Values from experiment

In the laboratory, TiO (Fm-3m, rock-salt, stoichiometric, about 15% of Ti and O sites vacant) shows a unit cell of a = 4.17 Å. According to lab measurements, TmNi3Al16 (orthorhombic) has a unit cell of a = 3.927 Å, b = 15.46 Å, c = 26.59 Å.